Magnesium dititanate has a gap of approximately 3.6 eV.

Dimagnesium nickel tetrahydride possesses a gap of 1.68 eV.